Experimental results

FeO (cubic, 373 to 1273 K) was studied experimentally, and its linear thermal expansion coefficient equals 12.2 10⁻⁶/K.
Al2O3 (R-3c, sapphire, 293 to 1273 K) was studied experimentally, and its linear thermal expansion coefficient equals 9.2 10⁻⁶/K.